Experimental results

formula	saturation magnetisation (lab-measured) [T]
Mg0.6Zn0.25Mn0.45Fe1.7O4 (ceramic, saturation induction Bs of sintered core)	0.248
CuFe2O4 (spinel, 298 K)	0.17
SmFe11Ti (I4/mmm, ThMn12 type, 298 K)	1.14
Fe64Ta13O23 (film, bcc, as-deposited, oxygen-supersaturated)	1.3